| Crystal | Forbidden gap (eV) |
|---|---|
| gallium antimonide | 0.7 |
| CeGa2 | 0 |